Measured properties

compound & method & unit cell \\
\hline
BN (hexagonal) & experiment & a = 2.5 Å, c = 6.62 Å \\